As measured, Ho (P63/mmc, hcp, 300 K) is found to have an elastic constant C12 of 26.1 GPa.

MgSiO3 (orthorhombic perovskite, 298 K) was studied experimentally, and its elastic constant C12 equals 117 GPa.